Values from experiment

As measured, CuCl2(H2O)2 (powder, at 63 MHz, powder value converted to compact solid, 291 K) is found to have a static permittivity of 7.58.
GaAs (low temperature) was studied experimentally, and its static permittivity equals 13.1.
As measured, SiO2 (amorphous, at 10 GHz, 298 K) is found to have a static permittivity of 3.75.
Ba3MgTa1.8W0.1Ti0.1O9 (ceramic, at microwave frequencies) was studied experimentally, and its static permittivity equals 22.
As measured, BaBi2Ta2O9 (film, orthorhombic layered perovskite, no excess Bi, annealed at 700 C) is found to have a static permittivity of 62.7.
Li3NbO4 (ceramic, at microwave frequency, sintered at 930 °C for 2 h) was studied experimentally, and its static permittivity equals 15.8.
As measured, Si3N4 (amorphous, film) is found to have a static permittivity of 6.7.
RbHSO4 (along b, 298 K) was studied experimentally, and its static permittivity equals 8.
As measured, Ba8Ta4.32Ti2.6O24 (ceramic, microwave frequency) is found to have a static permittivity of 36.
As measured, YTiTaO6 (ceramic, at microwave frequency) is found to have a static permittivity of 22.1.
As measured, BaTiO3 (constant stress (unclamped), along c, 298 K) is found to have a static permittivity of 135.
As measured, RbCl (at 5 kHz, 298 K) is found to have a static permittivity of 4.91.
As measured, Ba0.85Ca0.15Ti0.90Zr0.10O3 (ceramic, perovskite, microwave sintered, 94.7% dense, 22.6 um grains) is found to have a static permittivity of 2500.
As measured, Sr5Ce2Ti8O25 (ceramic, at 2.3 GHz) is found to have a static permittivity of 142.
Ge (table mostly at 300 K) was studied experimentally, and its static permittivity equals 15.8.
As measured, Ba3Zn0.6Co0.4NbTaO9 (ceramic, perovskite, at microwave frequency, over 95.5% dense) is found to have a static permittivity of 35.59.
As measured, LiNbO3 (approximate, at 1 MHz, along c, 298 K) is found to have a static permittivity of 30.
As measured, PbSc0.285Nb0.285Ti0.43O3 (ceramic, constant stress, near morphotropic phase boundary) is found to have a static permittivity of 2500.
As measured, ZrO2 (ceramic, tetragonal, at 100 kHz, 298 K) is found to have a static permittivity of 26.
KH2AsO4 (at 2 MHz, 298 K) was studied experimentally, and its static permittivity equals 31.
As measured, ZnS (cubic (-43m)) is found to have a static permittivity of 8.37.
CdSe (for longitudinal acoustic mode, 300 K) was studied experimentally, and its static permittivity equals 10.2.
LiMgPO4 (ceramic, microwave frequency, sintered tape) was studied experimentally, and its static permittivity equals 6.4.
La3Nb0.5Ga5.3Al0.2O14 (P321, langasite type, along a, 298 K) was studied experimentally, and its static permittivity equals 19.5.